Reported measurements

[measured] Ti (P63/mmc, α (hcp)): cohesive energy = 4.85 eV per atom
[measured] Te (hexagonal): cohesive energy = 2.23 eV per atom
[measured] Ca (heat of sublimation at 298 K, 298 K): cohesive energy = 1.85 eV per atom
[measured] P4O10 (hexagonal, 0 K): cohesive energy = 4.9512 eV per atom
[measured] Hf (sublimation energy): cohesive energy = 6.35 eV per atom
[measured] YBr3: cohesive energy = 4.12 eV per atom
[measured] TaC (Fm-3m, NaCl-type): cohesive energy = 8.485 eV per atom
[measured] HfC (Fm-3m, NaCl-type): cohesive energy = 7.985 eV per atom
[measured] Ti (hcp): cohesive energy = 4.85 eV per atom
[measured] ZnTe (298 K): cohesive energy = 2.25 eV per atom
[measured] Nb (heat of sublimation): cohesive energy = 7.6 eV per atom
[measured] Zr (0 K): cohesive energy = 6.316 eV per atom